Experimental results

As measured, Re5Si3 is found to have a formation enthalpy of -156.9 kJ/mol. Ca3(PO4)2 (298 K) was studied experimentally, and its formation enthalpy equals -4125 kJ/mol.